Measured properties

As measured, GaP (along [100]) is found to have a Young's modulus of 103.4 GPa. As measured, CaCO3 (R-3c, calcite, along a) is found to have a Young's modulus of 87.8 GPa. As measured, SiO2 (amorphous, bulk fused silica) is found to have a Young's modulus of 70 GPa. As measured, Cu50Zr50 (amorphous) is found to have a Young's modulus of 79.8 GPa.